It takes about 4.12 eV to lift an electron across the band gap of Li4MgGe2S7.

Mg2GeSe4 (E_g = 2.02 eV) is a semiconductor.

Mg2Cu is metallic, so its band gap is 0 eV.

Mg2SiO4 exhibits a band gap of around 8.7 eV.